{"formula": "BiPO4 (powder, nanorods, direct-allowed Tauc plot, UV-vis diffuse reflectance)", "source": "experimental", "optical gap [eV]": 4.46}
{"formula": "SnO2 (film, on glass, 400 C process)", "source": "experimental", "optical gap [eV]": 4.03}